Measured properties

When Ga0.84In0.16As0.68P0.32 is measured, the band gap is 1.6 eV. Researchers measured SnS (Pnma, orthorhombic) and found that its band gap is 1.1 eV. When ZnO (direct) is measured, the band gap is 3.3 eV. Researchers measured FeSi2 (β, high-purity alloy) and found that its band gap is 0.8 eV.